Experimental results

As measured, Na2Sr2Al2PO4F9 (P21/c, at 589 nm, bøggildite, greatest principal value) is found to have a refractive index of 1.469. Na2Sr2Al2PO4F9 (at 589 nm, bøggildite, middle principal value) was studied experimentally, and its refractive index equals 1.466. CaB2Si2O8 (Pnma, at 589 nm, danburite, greatest principal value) was studied experimentally, and its refractive index equals 1.635. As measured, KCl (polycrystal, press-forged, lightly Rb-doped, infrared) is found to have a refractive index of 1.46.